Measured properties

Measurements on As40S60 (amorphous, film, at 632.8 nm, after light exposure, film under 100 nm thick) yield a refractive index of 2.58.

By experiment, one obtains for Cs2LiYCl6 (elpasolite, Ce-doped) a refractive index of 1.81.